Experimental results

Measurements on Ru (hexagonal, along c, 293 K) yield a transverse speed of sound of 4 km/s.

Measurements on Ag yield a transverse speed of sound of 1.7 km/s.

Measurements on BaSO4 (barite, isotropic polycrystalline average) yield a transverse speed of sound of 2.2 km/s.

By experiment, one obtains for Sn (isotropic) a transverse speed of sound of 1.7 km/s.

Measurements on FeAl2O4 (Fd-3m, spinel, displacement [1-10], along [110]) yield a transverse speed of sound of 3.1 km/s.

By experiment, one obtains for LiNbO3 (piezoelectrically stiffened (constant D), along a) a transverse speed of sound of 4.8 km/s.

By experiment, one obtains for Mn2SiO4 (isotropic average, from elastic constants, 500 K) a transverse speed of sound of 3.6 km/s.

By experiment, one obtains for (Mg0.61Fe0.36Ca0.03)3Al2Si3O12 (garnet) a transverse speed of sound of 5 km/s.